Reported measurements

Ti (α hcp, 293 K) was studied experimentally, and its density equals 4.5 g/cm³. As measured, BaCa(CO3)2 (barytocalcite) is found to have a density of 3.65 g/cm³. C (graphite, X-ray density) was studied experimentally, and its density equals 2.26 g/cm³. PbCO3 (cerussite, specific gravity, natural gem mineral) was studied experimentally, and its density equals 6.51 g/cm³. W3Si (Pm-3n, cubic A15) was studied experimentally, and its density equals 16.2 g/cm³. As measured, S (β (monoclinic)) is found to have a density of 1.958 g/cm³. NH4NO3 (solid, printed as specific gravity) was studied experimentally, and its density equals 1.725 g/cm³. Fe7C3 (powder, ferromagnetic) was studied experimentally, and its density equals 7.61 g/cm³. NH4NO3 (solid, maximum density) was studied experimentally, and its density equals 1.73 g/cm³. CaAl2Si3O10(H2O)3 (scolecite) was studied experimentally, and its density equals 2.2 g/cm³. As measured, Cs2HgSn3Se8 (orthorhombic, calculated from X-ray cell) is found to have a density of 5.194 g/cm³. As measured, Ca(H2PO4)2(H2O) (288 to 298 K) is found to have a density of 2.22 g/cm³. BeO (hexagonal) was studied experimentally, and its density equals 3.02 g/cm³. As measured, USi3 (cubic) is found to have a density of 8.15 g/cm³. As measured, U (Im-3m, γ (bcc), 1048 to 1405 K) is found to have a density of 17.91 g/cm³. Cd (hexagonal) was studied experimentally, and its density equals 8.648 g/cm³.